Reported measurements

## Ge (Fd-3m, diamond, at band-gap photon energy, 298 K)
Measured results
refractive index: 4.2